In the laboratory, CdSe (hexagonal, class 6mm) shows a piezoelectric coefficient e15 of -0.14 C/m².